Experimental results

Si (typical value, p-type, with Au) by measurement -> Schottky barrier for holes 0.34 eV
GaAs (p-type, with Al) by measurement -> Schottky barrier for holes 0.5 eV
GaAs ((110) face, in situ cleaved, p-type, with Ag) by measurement -> Schottky barrier for holes 0.38 eV
SiC (4H, before anneal, with Ni) by measurement -> Schottky barrier for holes 1.56 eV